compound & method & unit cell \\
\hline
Y0.33TaO3 (monoclinic perovskite, monoclinic angle is gamma) & experiment & a = 3.82 Å, b = 3.83 Å, c = 7.74 Å \\